Experimental results

According to lab measurements, AgCl (for Ag) has a vacancy migration energy of 28 kJ/mol. According to lab measurements, LiI (for Li) has a vacancy migration energy of 40 kJ/mol.